compound, source, mean surface energy [J/m²]
Mo (solid at melting point), experimental, 1.96
"Ni (solid-vapour, near melting point)", experimental, 1.9
"Fe (Im-3m, δ, 1750 K)", experimental, 1.95
"Au (in He, 1300 K)", experimental, 1.4
Au (in air), experimental, 1.21
"Pb (Fm-3m, fcc)", experimental, 0.6
"Ag (solid-vapor, at the melting point)", experimental, 1.12
Ag, experimental, 1.1